formula, source, linear thermal expansion coefficient [10⁻⁶/K]
"NbBe12 (polycrystal, 300 to 1255 K)", measured, 15
"LiNbO3 (in the basal plane, 300 K)", measured, 15
"NaIO4 (I41/a, powder, scheelite, in the basal plane, 393 K)", measured, 45
"Ti4AlN2.9 (413 MAX phase, along c)", measured, 8.3